## Mo (chemisorption, for O2)
Measured results
heat of adsorption: 172 kcal/mol

## W (initial heat, per gram atom of adsorbate, for Cs)
Measured results
heat of adsorption: 64 kcal/mol

## W (zero-coverage limit, film or filament, for CO, 298 K)
Measured results
heat of adsorption: 82 kcal/mol

## C (graphite, graphitized carbon black, initial differential heat, approximate, for thiophene)
Measured results
heat of adsorption: 9 kcal/mol

## Pd ((111) face, binding energy of adsorbate to surface, for O)
Measured results
heat of adsorption: 87 kcal/mol

## W (per H atom, filament, corrected to 0 K, for H, 0 K)
Measured results
heat of adsorption: 73 kcal/mol

## W (for O)
Measured results
heat of adsorption: 157 kcal/mol

## Cr2O3 (initial heat, fast chemisorption, for CO)
Measured results
heat of adsorption: 28 kcal/mol